Reported measurements

## Ba(IO3)2(H2O) (298 K)
Experimental results
standard entropy: 71 cal/(mol K)

## UO2.25 (298 K)
Experimental results
standard entropy: 20.07 cal/(mol K)